Measured properties

Si (Fd-3m, diamond, approximate) by measurement -> density 2.3 g/cm³
HfC (fcc, pyrolytic deposit) by measurement -> density 12.2 g/cm³